{"formula": "Sr (from undetermined high-pressure structure to Ba-IV type)", "source": "experimental", "transition pressure [GPa]": 46}
{"formula": "AlAs (F-43m, zincblende, to NiAs structure)", "source": "experimental", "transition pressure [GPa]": 14.2}